Experimental results

Experiments find that Gd (P63/mmc, hcp) has a saturation moment per atom of 7.55 μB. Experiment gives MnAu4 (ordered face-centred tetragonal) a saturation moment per atom of 0.83 μB. Experiment gives Cr0.1Ni0.7Fe2.2O4 (from saturation magnetisation at 10 K, 10 K) a saturation moment per atom of 0.3599 μB. Experiment gives Mn3(Cr(CN)6)2(H2O)15 (polycrystal, at 5 T, 2 K) a saturation moment per atom of 0.11 μB. Experiment gives MnCr2O4 (spinel) a saturation moment per atom of 0.214 μB. Experiment gives Fe0.8Co0.2 a saturation moment per atom of 2.4 μB. Experiments find that Fe3Co (approximate peak value of Fe-Co alloys near this composition) has a saturation moment per atom of 2.5 μB. Experiment gives EuS a saturation moment per atom of 3.44 μB. Experiment gives Co (spontaneous, at absolute zero, 0 K) a saturation moment per atom of 1.72 μB. Experiment gives In1.9Fe0.1O3 (film, dilute magnetic oxide film, printed per 3d dopant ion) a saturation moment per atom of 0.028 μB. Experiment gives Ni (298 K) a saturation moment per atom of 0.58 μB. Experiments find that Eu0.66Nd0.34O0.66N0.34 (Fm-3m, NaCl type, 4.2 K) has a saturation moment per atom of 1.58 μB. Experiment gives Co (from saturation magnetisation) a saturation moment per atom of 1.7 μB. Experiments find that HoCu4Ag (F-43m, polycrystal, AuBe5 type, extrapolated to infinite field, 4.2 K) has a saturation moment per atom of 1.39 μB. Experiments find that Ba2FeMoO6 (polycrystal, cubic double perovskite, slight Fe/Mo disorder, annealed 1300 C) has a saturation moment per atom of 0.36 μB. Experiments find that LaCo5 has a saturation moment per atom of 1.21 μB.